Experimental results

formula, source, bond length [Å]
PbBr2 (for Pb-Br), measured, 2.967
"CuO (tenorite, mean of four short bonds, for Cu-O)", measured, 1.955
"K2Pt(CN)4Br0.3(H2O)3 (Pt-Pt spacing along stacked-anion chain, for Pt-Pt)", measured, 2.88
"Po (Pm-3m, α-Po, for Po-Po)", measured, 3.37